Laboratory data

- Ti45Zr20Be35 (amorphous): shear modulus (measured) 36 GPa
- Sb (R-3m, A7): shear modulus (measured) 22 GPa
- Hg2Br2 (tetragonal, Hill average of single-crystal constants, 298 K): shear modulus (measured) 6 GPa
- Nd: shear modulus (measured) 15 GPa